{"formula": "TeO2 (paratellurite)", "source": "measured", "elastic constant C11 [GPa]": 55.9}
{"formula": "CaO (Fm-3m, B1, 295 K)", "source": "measured", "elastic constant C11 [GPa]": 226.2}
{"formula": "Ti", "source": "measured", "elastic constant C11 [GPa]": 162.4}
{"formula": "LiTaO3 (298 K)", "source": "measured", "elastic constant C11 [GPa]": 229.6}
{"formula": "InAs", "source": "measured", "elastic constant C11 [GPa]": 83.2}
{"formula": "Zr (hexagonal, 298 K)", "source": "measured", "elastic constant C11 [GPa]": 143.5}
{"formula": "TiO2 (P42/mnm, rutile, 293 K)", "source": "measured", "elastic constant C11 [GPa]": 273}
{"formula": "GaSb", "source": "measured", "elastic constant C11 [GPa]": 87}
{"formula": "MgO (cubic)", "source": "measured", "elastic constant C11 [GPa]": 287.6}
{"formula": "FeCr2O4 (chromite, spinel, 298 K)", "source": "measured", "elastic constant C11 [GPa]": 322}
{"formula": "ZnO (P63mc, wurtzite)", "source": "measured", "elastic constant C11 [GPa]": 210}
{"formula": "CaF2 (Fm-3m, CaF2 type, 295.5 K)", "source": "measured", "elastic constant C11 [GPa]": 164.94}
{"formula": "NH4H2AsO4 (I-42d, 293 K)", "source": "measured", "elastic constant C11 [GPa]": 62.2}
{"formula": "NaCl (Fm-3m, rock salt)", "source": "measured", "elastic constant C11 [GPa]": 46.8}
{"formula": "Al2O3 (R-3c, corundum, 298 K)", "source": "measured", "elastic constant C11 [GPa]": 497}
{"formula": "Si (Fd-3m, diamond)", "source": "measured", "elastic constant C11 [GPa]": 165}